Researchers measured Mg1.84Fe0.16SiO4 (olivine, 298 K) and found that its elastic constant C13 is 76 GPa.
Researchers measured KH2AsO4 (tetragonal, 293 K) and found that its elastic constant C13 is 13.58 GPa.
Researchers measured Mg2SiO4 (forsterite, adiabatic, 298 K) and found that its elastic constant C13 is 69 GPa.
When CaCO3 (calcite, 298 K) is measured, the elastic constant C13 is 51.1 GPa.
When CdS (P63mc, wurtzite, isothermal) is measured, the elastic constant C13 is 48 GPa.
When SrSO4 (celestite, 298 K) is measured, the elastic constant C13 is 60.5 GPa.
Researchers measured Re (hexagonal, 298 K) and found that its elastic constant C13 is 207.8 GPa.
Researchers measured SiO2 (β-quartz, 853 K) and found that its elastic constant C13 is 32.8 GPa.
When GaS is measured, the elastic constant C13 is 15 GPa.
When MgSiO3 (ilmenite) is measured, the elastic constant C13 is 70 GPa.
When Sc (hexagonal, 298 K) is measured, the elastic constant C13 is 29.4 GPa.
When Zn (P63/mmc, hcp (Mg type)) is measured, the elastic constant C13 is 50 GPa.
Researchers measured Al2O3 and found that its elastic constant C13 is 110.9 GPa.
Researchers measured UPt3 (hexagonal, from quasi-longitudinal mode) and found that its elastic constant C13 is 173.2 GPa.
When SiO2 (alpha quartz) is measured, the elastic constant C13 is 11.91 GPa.
When Cd (hexagonal, 300 K) is measured, the elastic constant C13 is 39.9 GPa.
Researchers measured K0.8Na0.2NbO3 (orthorhombic, [001]c-poled multidomain, constant field) and found that its elastic constant C13 is 62 GPa.
When CdS (hexagonal, 293 K) is measured, the elastic constant C13 is 47.9 GPa.
Researchers measured Ba(NO2)2(H2O) and found that its elastic constant C13 is 17.8 GPa.
When CaSO4(H2O)2 (gypsum, 298 K) is measured, the elastic constant C13 is 28.2 GPa.
Researchers measured Al2O3 (R-3c, corundum, adiabatic) and found that its elastic constant C13 is 117 GPa.
When Ho (P63/mmc, hcp) is measured, the elastic constant C13 is 21 GPa.
When S (α-S) is measured, the elastic constant C13 is 3.14 GPa.
Researchers measured NH4H2PO4 (tetragonal, 293 K) and found that its elastic constant C13 is 18.9 GPa.
Researchers measured Ni2SiO4 (olivine, 298 K) and found that its elastic constant C13 is 110 GPa.
When CdS (hexagonal) is measured, the elastic constant C13 is 48 GPa.
Researchers measured Se (trigonal, 298 K) and found that its elastic constant C13 is 25.2 GPa.
When Sn (I41/amd, β, 77 K) is measured, the elastic constant C13 is 36.42 GPa.
Researchers measured Zn (hexagonal, adiabatic, 400 K) and found that its elastic constant C13 is 51.5 GPa.
When LaF3 (298 K) is measured, the elastic constant C13 is 59 GPa.
Researchers measured Mg1.84Fe0.16SiO4 (olivine, 298 K) and found that its elastic constant C13 is 76 GPa.
Researchers measured NiZr2 (293 K) and found that its elastic constant C13 is 85.7 GPa.